Measured properties

Co (polycrystal, 5 um grain size) by measurement -> saturation magnetisation 1.684 T
Y0.9Gd1.2Tm0.9Fe4.5Al0.1Ga0.4O12 (film, garnet, LPE film on {111} garnet substrate, 298 K) by measurement -> saturation magnetisation 0.0138 T
Fe82Si8B10 (amorphous) by measurement -> saturation magnetisation 1.6 T
Ni0.475Zn0.475Fe2.05O4 (Fd-3m, ceramic, spinel, at 10 kOe, 1.69% porosity) by measurement -> saturation magnetisation 0.5106 T
Fe23B6 (298 K) by measurement -> saturation magnetisation 1.7 T
Pr2Fe14C (powder, 300 K) by measurement -> saturation magnetisation 1.27 T
Fe0.887Si0.113 (Fe-6 wt% Si lamination, 300 K) by measurement -> saturation magnetisation 1.9 T
Fe2O3 (maghemite, approximate value) by measurement -> saturation magnetisation 0.547 T
Fe0.513Co0.487 by measurement -> saturation magnetisation 2.46 T
Sm2Fe17N3 (298 K) by measurement -> saturation magnetisation 1.56 T
Co0.9Fe2.1O4 (polycrystal, sample density 4.82 g/cm3, not fully dense) by measurement -> saturation magnetisation 0.539 T
Dy (low temperature, T to 0 K) by measurement -> saturation magnetisation 3.77 T
Ga0.92Mn0.08As (ZnSe type) by measurement -> saturation magnetisation 0.0704 T
SrFe12O19 (intrinsic value of the compound) by measurement -> saturation magnetisation 0.478 T
Fe (polycrystal, saturation induction Bs) by measurement -> saturation magnetisation 2.16 T
Ba3Zn2Fe24O41 (Z-type hexaferrite, 298 K) by measurement -> saturation magnetisation 0.39 T